- Y (hexagonal, 293 K): elastic constant C11 (measured) 78 GPa
- C (Fd-3m, diamond, natural isotopic composition, 1.1% 13C): elastic constant C11 (measured) 1080 GPa
- KBr (300 K): elastic constant C11 (measured) 34 GPa
- Ca3(VO4)2 (R3c, II, trigonal): elastic constant C11 (measured) 98 GPa
- (ZrO2)0.8212(Y2O3)0.1788 (cubic, 473 K): elastic constant C11 (measured) 383 GPa
- LaF3 (298 K): elastic constant C11 (measured) 180 GPa
- SmS (Fm-3m, cubic): elastic constant C11 (measured) 127 GPa
- CdS (hexagonal): elastic constant C11 (measured) 86 GPa
- Zn (hexagonal, 670 K): elastic constant C11 (measured) 134 GPa
- TiB2: elastic constant C11 (measured) 690 GPa
- K (Im-3m, bcc, adiabatic, 295 K): elastic constant C11 (measured) 3.7 GPa
- CdTe (F-43m, cubic ZnS structure): elastic constant C11 (measured) 54 GPa
- MgO (cubic, 298 K): elastic constant C11 (measured) 293 GPa
- CaO (cubic): elastic constant C11 (measured) 224 GPa
- Ru (P63/mmc, hcp, 173 K): elastic constant C11 (measured) 570 GPa
- CsI (adiabatic, 298 K): elastic constant C11 (measured) 25 GPa
- NaCl (adiabatic, 300 K): elastic constant C11 (measured) 49 GPa
- Fe (bcc): elastic constant C11 (measured) 237 GPa
- AlAs (cubic, 298 K): elastic constant C11 (measured) 120 GPa
- RbI (300 K): elastic constant C11 (measured) 26 GPa
- NdB6 (200 K): elastic constant C11 (measured) 469 GPa
- Mg2SiO4 (Fd-3m, ringwoodite, adiabatic, 298 K): elastic constant C11 (measured) 327 GPa
- Sn (tetragonal, adiabatic, 298 K): elastic constant C11 (measured) 74 GPa
- NaCl (adiabatic, 298 K): elastic constant C11 (measured) 49 GPa